{"formula": "TiFe2 (P63/mmc, hexagonal Laves, MgZn2 type, a and h sites, for Fe, 298 K)", "source": "lab-measured", "quadrupole splitting [mm/s]": 0.404}
{"formula": "CaFeTi2O6 (polycrystal, perovskite, tetrahedral Fe2+ site; strongly temperature dependent, for Fe)", "source": "lab-measured", "quadrupole splitting [mm/s]": 0.57}
{"formula": "CeFe4Sb12 (Im-3, filled skutterudite, for Fe)", "source": "lab-measured", "quadrupole splitting [mm/s]": 0.406}
{"formula": "YSr2Cu2.7Fe0.3O7 (doublet III, octahedral Fe on Cu(1) site; oxygen content nominal, for Fe, 298 K)", "source": "lab-measured", "quadrupole splitting [mm/s]": 0.29}
{"formula": "Fe(BF4)2(H2O)6 (for Fe, 100 K)", "source": "lab-measured", "quadrupole splitting [mm/s]": 3.45}
{"formula": "DyFeO3 (for Fe, 4.2 K)", "source": "lab-measured", "quadrupole splitting [mm/s]": 0.07}
{"formula": "FeSi2 (Cmce, beta, second doublet, for Fe, 500 K)", "source": "lab-measured", "quadrupole splitting [mm/s]": 0.42}
{"formula": "NaSn(OH)3 (for Sn, 77 K)", "source": "lab-measured", "quadrupole splitting [mm/s]": 2.29}